Reported measurements

| composition | breakdown field [kV/cm], measured |
|---|---|
| Na0.3572Bi0.3572Ba0.0456Ca0.24Ti0.94Ta0.048O3 (ceramic, 0.11 mm thick) | 410 |
| CaTiO3 (ceramic, spark plasma sintered, fine-grained, approximate) | 910 |
| (Ba0.7Sr0.3)0.995Nd0.005Ti0.99Mn0.01O3 (ceramic, 91-98% dense, 298 K) | 110.6 |
| Ba0.3Sr0.7TiO3 (ceramic) | 90 |